{"formula": "Fe (α, saturation (low-temperature) value, for Fe)", "source": "experimental", "hyperfine field [kOe]": 340}
{"formula": "Fe3O4 (magnetite, tetrahedral A site, natural near-stoichiometric magnetite in ore, for Fe)", "source": "experimental", "hyperfine field [kOe]": 488}
{"formula": "FeSiF6(H2O)6 (z component, for Fe)", "source": "experimental", "hyperfine field [kOe]": 550}
{"formula": "LaOFeAs (internal field at La site, SDW phase, for La)", "source": "experimental", "hyperfine field [kOe]": 2.5}
{"formula": "Fe3O4 (Fd-3m, inverse spinel, octahedral B site, Fe2+ column, for Fe, 300 K)", "source": "experimental", "hyperfine field [kOe]": 470}
{"formula": "Fe3O4 (magnetite, B site, for Fe, 300 K)", "source": "experimental", "hyperfine field [kOe]": 453}
{"formula": "KFeF4 (for Fe, 4.2 K)", "source": "experimental", "hyperfine field [kOe]": 540}
{"formula": "Fe2.25Mn0.75Si (A,C site, second of three resolved fields, for Fe, 77 K)", "source": "experimental", "hyperfine field [kOe]": 120}
{"formula": "Fe2O3 (R-3c, hematite, mineral in coal, for Fe, 298 K)", "source": "experimental", "hyperfine field [kOe]": 515}
{"formula": "FeOOH (powder, goethite, minor phase in hematite ore, for Fe, 298 K)", "source": "experimental", "hyperfine field [kOe]": 378}
{"formula": "Ni (dilute recoil-implanted 19F impurity in Ni host, first of two fields, for F, 290 K)", "source": "experimental", "hyperfine field [kOe]": 17.6}
{"formula": "Ni2MnIn (Ni site, for Ni, 4.2 K)", "source": "experimental", "hyperfine field [kOe]": 141}
{"formula": "EuCl2 (saturation value, Eu2+, Eu-151, for Eu)", "source": "experimental", "hyperfine field [kOe]": 315}
{"formula": "FeCl2(H2O)2 (monoclinic, magnetically ordered state, for Fe)", "source": "experimental", "hyperfine field [kOe]": 250}
{"formula": "GdMn2Si2 (for Gd, 4.1 K)", "source": "experimental", "hyperfine field [kOe]": 243}
{"formula": "(Fe0.9Al0.1)2O3 (for Fe, 300 K)", "source": "experimental", "hyperfine field [kOe]": 504}
{"formula": "Tm (at dilute Yb impurity in Tm metal, for Yb, 4.2 K)", "source": "experimental", "hyperfine field [kOe]": 91}
{"formula": "Fe89Zr11 (amorphous, average of field distribution, melt-spun, zero applied field, for Fe, 220 K)", "source": "experimental", "hyperfine field [kOe]": 101}
{"formula": "EuCl2 (151Eu, Eu2+, for Eu, 0.054 K)", "source": "experimental", "hyperfine field [kOe]": 315}
{"formula": "Fe80P14B6 (amorphous, average of distribution, for Fe, 4.2 K)", "source": "experimental", "hyperfine field [kOe]": 280}
{"formula": "Fe3O4 (powder, inverse spinel, A (tetrahedral) site, for Fe, 298 K)", "source": "experimental", "hyperfine field [kOe]": 498}
{"formula": "MnTiO3 (MnTiO3 II (corundum structure), 57Fe-doped sample, approximate, for Fe, 4.2 K)", "source": "experimental", "hyperfine field [kOe]": 150}
{"formula": "FeOOH (goethite, for Fe, 298 K)", "source": "experimental", "hyperfine field [kOe]": 367}
{"formula": "Fe3O4 (Fd-3m, magnetite, sextet with 34.4% of area, stoichiometric, for Fe, 298 K)", "source": "experimental", "hyperfine field [kOe]": 491}